- MgSc2Se4 (approximate value, for Mg): activation energy of ionic conduction (measured) 0.37 eV
- Cu4RbCl3I2 (for Cu): activation energy of ionic conduction (measured) 0.15 eV
- Pb0.83Y0.17SnF4.17 (polycrystal, below the inflection at 435-475 K, from σT Arrhenius plot, for F): activation energy of ionic conduction (measured) 0.3 eV
- Li6La3ZrTaO12 (garnet, for Li): activation energy of ionic conduction (measured) 0.42 eV
- NaCl (548 to 698 K): activation energy of ionic conduction (measured) 0.65 eV
- (ZrO2)0.92(Y2O3)0.08 (for O, 1123 to 1273 K): activation energy of ionic conduction (measured) 0.91 eV
- (ZrO2)0.88(CaO)0.12 (ceramic, cubic stabilised zirconia, for O): activation energy of ionic conduction (measured) 1.1 eV
- KBr (extrinsic, low-temperature region, for K): activation energy of ionic conduction (measured) 0.74 eV
- Li1.3Al0.3Ti1.7(PO4)3 (NASICON, for Li): activation energy of ionic conduction (measured) 0.36 eV
- LiIO3 (α (hexagonal), around room temperature, disordered phase, for Li, along c): activation energy of ionic conduction (measured) 0.26 eV
- Ce0.8Sm0.18Sr0.02O1.89 (ceramic, total conductivity in air, oxygen content nominal, for O, 873 to 1173 K): activation energy of ionic conduction (measured) 0.78 eV
- Gd0.1Ce0.9O1.95 (Fm-3m, ceramic, fluorite, high-temperature range, for O): activation energy of ionic conduction (measured) 0.71 eV
- NaCl (intrinsic, total conductivity, from sigma T, for Na, 873 to 993 K): activation energy of ionic conduction (measured) 1.998 eV
- (ZrO2)0.9(Sm2O3)0.1 (total conductivity in air, for O, 1073 to 1573 K): activation energy of ionic conduction (measured) 0.95 eV
- LiNbO3 (approximate, interstitial Li, strongly dehydrated crystal, for Li): activation energy of ionic conduction (measured) 1.4 eV
- Li0.25Cu1.75S (polycrystal, depends on grain size, 413 to 513 K): activation energy of ionic conduction (measured) 0.39 eV
- KAl11O17 (β-alumina, for K): activation energy of ionic conduction (measured) 0.27 eV
- (CeO2)0.95(Y2O3)0.05 (Fm-3m, fluorite, for O): activation energy of ionic conduction (measured) 0.76 eV
- NaN3 (along c, 373 to 543 K): activation energy of ionic conduction (measured) 0.87 eV
- LiNaSO4 (ceramic, disordered hexagonal, quenched with a small percentage of Li2CO3, 498 to 528 K): activation energy of ionic conduction (measured) 0.95 eV
- Ba(N3)2 (along perpendicular to (001), 343 to 383 K): activation energy of ionic conduction (measured) 0.41 eV
- Li3OCl (anti-perovskite, for Li): activation energy of ionic conduction (measured) 0.26 eV
- Na2.8Zr2Si1.8P1.2O12 (ceramic, Nasicon, for Na): activation energy of ionic conduction (measured) 0.19 eV
- LiCl (753 to 843 K): activation energy of ionic conduction (measured) 1.47 eV
- La0.25Na0.20Li0.05NbO3 (perovskite, nominal composition, for Li): activation energy of ionic conduction (measured) 0.35 eV
- Ca0.94Y0.06F2.06 (maximum versus composition, x about 0.06, for F): activation energy of ionic conduction (measured) 1.15 eV
- NaAl11O17 (β-alumina, for Na): activation energy of ionic conduction (measured) 0.16 eV
- LiCl (polycrystal, 303 to 623 K): activation energy of ionic conduction (measured) 0.59 eV
- La0.95Sr0.05Ga0.9Mg0.1O2.925 (R3c, R3c trigonal, from log(sigma T) vs 1/T, normal to pseudocubic [001], oxygen content nominal (3-delta), for O): activation energy of ionic conduction (measured) 0.82 eV
- AgI (α, approximate, Ag+ jumps between tetrahedral sites, for Ag): activation energy of ionic conduction (measured) 0.05 eV
- La1.85Sr0.15CuO4 (ceramic, tetragonal, bulk, from log σT, for O): activation energy of ionic conduction (measured) 1.27 eV
- AgI (Im-3m, α, for Ag): activation energy of ionic conduction (measured) 0.1 eV